Task: give the experimental result for NaBrO3 (constant stress, at 1 kHz, 298 K).
Answer: static permittivity 5.7

Q: What static permittivity has been measured for Li2Ti0.85(Al0.5Nb0.5)0.15O3 (ceramic, microwave frequency)?
A: 21.2.

Task: give the experimental result for NaClO4 (293 K).
Answer: static permittivity 5.4

Q: What static permittivity has been measured for Gd2O3 (film, at 1 kHz, 14 nm epitaxial film on 6H-SiC(0001), mixed monoclinic and cubic bixbyite, 298 K)?
A: 22.

Task: give the experimental result for Cd0.20Hg0.80Te.
Answer: static permittivity 17

Q: What static permittivity has been measured for KSr2Nb5O15 (tetragonal, along a, 298 K)?
A: 1200.

Q: What static permittivity has been measured for ZnS (clamped, at 10 kHz, along a, 77 K)?
A: 8.08.

Task: give the experimental result for Se (crystalline, at 3 GHz, 298 K).
Answer: static permittivity 10.4

Task: give the experimental result for LiTaO3 (pyroelectric material, listed for 100 C operation).
Answer: static permittivity 54

Q: What static permittivity has been measured for ZrO2 (film, cubic or tetragonal, approximate, ALD film on TiN)?
A: 40.

Q: What static permittivity has been measured for SrTiO3 (ceramic, at 1 MHz, weak field, 298 K)?
A: 310.

Q: What static permittivity has been measured for BaTiO3 (ceramic, fine-grained (about 1 um or less), untwinned, stressed; approximate, 298 K)?
A: 2000.

Q: What static permittivity has been measured for Ba3Zn0.6Co0.4Nb2O9 (ceramic, microwave)?
A: 36.

Task: give the experimental result for Ba3ZnTa2O9 (ceramic, perovskite, microwave, sintered 1650 C, 2 h, density 7.92 g/cm3).
Answer: static permittivity 30.2

Q: What static permittivity has been measured for Bi0.36Sc0.36Pb0.64Ti0.64O3 (ceramic, perovskite, ε33, constant stress, morphotropic phase boundary)?
A: 2010.

Task: give the experimental result for NaCl (10 kHz to 25 GHz, 298 K).
Answer: static permittivity 5.9

Q: What static permittivity has been measured for LaLuO3 (amorphous, film, as-deposited at room temperature, excess oxygen, before annealing)?
A: 17.

Task: give the experimental result for BaTiO3 (ceramic, approximate, 298 K).
Answer: static permittivity 2000

Q: What static permittivity has been measured for CdSe (hexagonal)?
A: 10.2.

Task: give the experimental result for AlAs (cubic).
Answer: static permittivity 10.06

Task: give the experimental result for Ba3MgTa2O9 (ceramic, perovskite, at about 10 GHz, 1-2 mol% Mn added).
Answer: static permittivity 25

Task: give the experimental result for Sr0.5Ba0.5Nb2O6 (along c, 298 K).
Answer: static permittivity 400

Task: give the experimental result for GaP (F-43m, zincblende, 1.6 K).
Answer: static permittivity 10.75

Task: give the experimental result for Mg2TiO4 (ceramic, approximate).
Answer: static permittivity 14

Q: What static permittivity has been measured for LiH (not a low-temperature value)?
A: 12.9.

Q: What static permittivity has been measured for Ba4(Nd0.88Bi0.12)9.3333Ti18O54 (ceramic, at 4 GHz)?
A: 95.8.

Q: What static permittivity has been measured for LiH?
A: 12.9.

Task: give the experimental result for KH2PO4 (unclamped, in the basal plane).
Answer: static permittivity 43.2

Task: give the experimental result for C (diamond).
Answer: static permittivity 5.4

Q: What static permittivity has been measured for La0.4Sr0.6Al0.4Ti0.6O3 (ceramic, at 9.5 GHz)?
A: 42.1.

Task: give the experimental result for BaTiO3 (tetragonal, clamped, in the basal plane).
Answer: static permittivity 2200

Task: give the experimental result for Ca4.36Zn0.64Nb2TiO12 (ceramic, at 4.0 GHz).
Answer: static permittivity 43